According to lab measurements, GaAs (F-43m, zincblende, As-rich sample, prepared at 1000 C) has a unit cell of a = 5.653 Å.
In the laboratory, K2Pb(PO3)4 (I-4, tetragonal) shows a unit cell of a = 7.435 Å, c = 10.28 Å.
In the laboratory, Ba(Sc0.67W0.33)O3 ((NH4)3FeF6 type) shows a unit cell of a = 8.24 Å.
In the laboratory, AuCd (Pm-3m, high-temperature, CuZn structure) shows a unit cell of a = 3.323 Å.
According to lab measurements, (NH4)2SnCl6 (Fm-3m, K2PtCl6 type (J1_1)) has a unit cell of a = 10.06 Å.
In the laboratory, ZrMoFe (P63/mmc, polycrystal, C14 Laves) shows a unit cell of a = 5.13 Å.
According to lab measurements, KAlSi2O6 (high leucite, cubic, 898 K) has a unit cell of a = 13.43 Å.
In the laboratory, Ca2.98Mn0.02Mg0.13Al0.20Ti0.58Fe1.49Si2.60O12 (Ia-3d, garnet, natural Ti-garnet) shows a unit cell of a = 12.123 Å.